Values from experiment

By experiment, one obtains for Cs3CoCl5 (K3_1) a unit cell of a = 9.2 Å, c = 14.5 Å.

By experiment, one obtains for CaAl2SiO6 (diopside type) a unit cell of a = 9.615 Å, b = 8.661 Å, c = 5.272 Å.